Experiment gives Al2(CrO4)2Cr2O7(H2O)4 (α) a monoclinic angle β of 90 °.

Experiment gives TbBr3(H2O)6 (monoclinic) a monoclinic angle β of 93.35 °.

Experiments find that Y5S7 (monoclinic) has a monoclinic angle β of 74 °.

Experiments find that Ca(NO3)2(H2O)4 (nitrocalcite) has a monoclinic angle β of 98 °.

Experiment gives Sb2S2O (kermesite) a monoclinic angle β of 101.75 °.

Experiment gives AgP2 (CuP2 type) a monoclinic angle β of 113.48 °.

Experiment gives Ca2Al1.5Fe1.5(SiO4)3OH (epidote, 298 K) a monoclinic angle β of 115.4 °.

Experiment gives Mg0.32Mg2.36Fe0.48Al0.16Al1.28Si2.72O10(OH)2(H2O)4 (vermiculite) a monoclinic angle β of 97 °.

Experiment gives FeSO4F (monoclinic, chemically delithiated from LiFeSO4F) a monoclinic angle β of 119.76 °.

Experiment gives Fe3(PO4)2(OH)2 (barbosalite) a monoclinic angle β of 120.25 °.

Experiments find that Ca16Al8(OH)54(CO3)(H2O)21 (hydrocalumite) has a monoclinic angle β of 111 °.

Experiment gives Tl2SnS3 (monoclinic) a monoclinic angle β of 95.47 °.

Experiment gives BaSnS3 (monoclinic) a monoclinic angle β of 90.15 °.

Experiment gives MnWO4 (MgWO4 type) a monoclinic angle β of 89.1 °.

Experiment gives Mg5Si6 (β″, needle precipitate in Al alloy) a monoclinic angle β of 105.3 °.

Experiment gives CaLa0.5Y0.5MnTiO6 (distorted perovskite, pseudocell referred to perovskite subcell, a = c, 298 K) a monoclinic angle β of 90.4 °.